Experimental results

## K0.26WO3 (P63, hexagonal tungsten bronze, shortest W-O distance, for W-O)
Experimental results
bond length: 1.81 Å

## Ho (to 6 neighbours in same close-packed layer, for Ho-Ho, 298 K)
Experimental results
bond length: 3.578 Å

## La (hexagonal, for La-La, 298 K)
Experimental results
bond length: 3.8 Å

## CaMg2Bi2 (P-3m1, Al2CaSi2 type, for Mg-Bi)
Experimental results
bond length: 2.9 Å

## Gd (P63/mmc, hcp, for Gd-Gd, 293 K)
Experimental results
bond length: 3.561 Å

## NaAlSi3O8 (low albite, mean over T2O tetrahedron, Tiburon, for Si-O)
Experimental results
bond length: 1.614 Å

## Co2SiO4 (mean M-X distance, for Co-O)
Experimental results
bond length: 2.13 Å

## Be3N2 (Ia-3, Tl2O3 type, for Be-N)
Experimental results
bond length: 1.71 Å

## Ca2Al3O6(OH)(H2O) (Cmce, shortest Ca-O distance, for Ca-O)
Experimental results
bond length: 2.29 Å

## CuSO4(H2O)5 (water H2O(6), first H, for O-H)
Experimental results
bond length: 0.96 Å

## SrYb2O4 (Pnma, CaFe2O4 type, shortest of several, for Sr-O)
Experimental results
bond length: 2.56 Å

## K2Cu(H2O)6Zr2F12 (average Zr-F, seven-coordinate Zr, for Zr-F)
Experimental results
bond length: 2.063 Å

## Bi2Al4O9 (Pbam, shortest Al-O, to bridging O in Al2O7 unit, for Al-O)
Experimental results
bond length: 1.717 Å

## Ta6I14 (orthorhombic, basal, within Ta6 octahedron, for Ta-Ta)
Experimental results
bond length: 2.8 Å

## KAl2(AlSi3O10)(OH)2 (muscovite, average over octahedral Al site, for Al-O)
Experimental results
bond length: 1.95 Å

## MnS (tetrahedral form, zincblende or wurtzite, for Mn-S)
Experimental results
bond length: 2.41 Å